Reported measurements

When EuErCuTe3 (Cmcm, KZrCuS3 type) is measured, the magnetic order is ferrimagnetic.
When LaCa2Mn3O9 (Pnma, charge-ordered, neighbouring planes antiparallel) is measured, the magnetic order is antiferromagnetic.
When Gd2.3Tb0.7Fe5O12 (Ia-3d, garnet) is measured, the magnetic order is ferrimagnetic.
When Mn2GeO4 (Pnma, powder, α, olivine, complicated spin structure with spiral component at 4.2 K) is measured, the magnetic order is antiferromagnetic.
Researchers measured Mn0.93Ti0.07O (Fm-3m, ceramic, NaCl type) and found that its magnetic order is antiferromagnetic.
Researchers measured ErRh4B4 (low-temperature re-entrant normal state) and found that its magnetic order is ferromagnetic.
Researchers measured FeRh (nearly equiatomic; first-order transition to ferromagnetic) and found that its magnetic order is antiferromagnetic.
Researchers measured DyOs2 (P63/mmc, C14 Laves) and found that its magnetic order is ferromagnetic.